Laboratory data

compound	unit cell (measured)
KI (Fm-3m, rock-salt)	a = 7.049 Å
Ca3Fe4(OH)6(H2O)3(AsO4)4 (arseniosiderite)	a = 17.76 Å, b = 19.53 Å, c = 11.3 Å
CsNi2F6 (CsNi2F6 type)	a = 7.122 Å, b = 7.35 Å, c = 10.025 Å
K3(NH3)C60 (orthorhombic)	a = 14.971 Å, b = 14.895 Å, c = 13.687 Å
La (Fm-3m, β, fcc, phase stable 310-861 C)	a = 5.303 Å
Co2NbSn (Fm-3m, cubic Heusler)	a = 6.152 Å
Na6Cd4(SO4)6Cl2 (P63/m, apatite)	a = 9.574 Å, c = 6.78 Å
(NH4)2(Cd0.42Mn0.58)2(SO4)3 (P213)	a = 10.262 Å